compound	bond length (lab-measured) [Å]
FeO (Fm-3m, rock-salt, for Fe-O)	2.16
InSb (zincblende, for In-Sb)	2.8
Ni2SiO4 (Pnma, α (olivine), average metal-oxygen distance, for Ni-O)	2.09
PrBa2Cu3O7 (orthorhombic, Pr-O(3) bond, for Pr-O)	2.4754
Ni3P (I-4, schreibersite-type tetragonal, shortest Ni-Ni distance, Ni(I)-Ni(I), for Ni-Ni, 298 K)	2.425
Ni2SiO4 (Pnma, olivine, mean of M(2) octahedron, for Ni-O)	2.102
Co2SiO4 (beta spinel, mean over SiO4 tetrahedron, for Si-O)	1.641
Zr70Ni10Pt20 (amorphous, for Zr-Zr)	3.27
Ar (Fm-3m, fcc, extrapolated to 0 K, for Ar-Ar, 0 K)	3.76
GaP (deduced from lattice constant, for Ga-P)	2.36
SrSn2.05Pb0.95 (P63/mmc, PuAl3 type, shortest Sr-Sn, for Sr-Sn)	3.478
FeVO4 (Cmcm, CrVO4-type, shorter, apical Fe-O1 distance, for Fe-O)	2.006
RbVCl3 (intrachain metal-metal distance, for V-V)	3
Al2SiO5 (P-1, kyanite, mean, octahedral Al2 site, for Al-O)	1.913
H2SO4 (S-O(H) to hydroxyl oxygen, for S-O)	1.535
ReP4 (Pbca, metal-metal distance, for Re-Re)	3.012
Mn3Zn0.93N (Pm-3m, polycrystal, antiperovskite, for Mn-N, 295 K)	1.9496
ZrSiO4 (I41/amd, zircon, shorter of two Zr-O distances, for Zr-O)	2.15
Mg2SiO4 (Pnma, α (olivine), average silicon-oxygen distance, for Si-O)	1.636
RbMnCl3(H2O)2 (P-1, β, for Mn-O)	2.228
Rb2TeCl6 (cubic, for Te-Cl)	2.51
BaZn2Sn2 (P4/nmm, CaBe2Ge2 type, for Zn-Sn)	2.68
Sb3O6(OH) (cubic, Sb(III)-O(H) distance, for Sb-O)	2.23
Ni66Y33 (amorphous, shorter of two subshells, for Ni-Ni)	2.4
LuFeO3 (Pnma, shortest rare earth-O distance, for Lu-O)	2.185
Cd3(Co(CN)6)2 (for Co-C)	1.91
Tb (P63/mmc, hcp, for Tb-Tb, 298 K)	3.525
Ba0.995La0.00333TiO3 (Ba-O1 bond, for Ba-O)	2.829
KH (fcc, for K-H)	2.856
VO2 (P42/nmc, powder, VO2(A), shortest of six V-O distances, for V-O)	1.784
Hg (solid, shorter of two sets, 6 neighbours, for Hg-Hg)	3
IrTe2 (CdX2 type, for Ir-Te)	2.65